Ni0.80Fe0.20 (Fm-3m, fcc (A1)) | measured | density 8715 kg/m³
Nd2O3 (Ia-3, cubic) | measured | density 6490 kg/m³
TiB2 (hexagonal) | measured | density 4520 kg/m³
Ni (293 K) | measured | density 8915 kg/m³